According to lab measurements, Re (1200 K) has a thermal conductivity of 46 W/(m K). According to lab measurements, ZnO (nonporous, 673 K) has a thermal conductivity of 11 W/(m K). According to lab measurements, AlN (ceramic, sintered at 5 GPa, then annealed at 5 GPa, 970 C, 2 h; contains grain-boundary phase; density 3.318 g/cm3) has a thermal conductivity of 173.2 W/(m K). In the laboratory, Cu (573 K) shows a thermal conductivity of 380 W/(m K).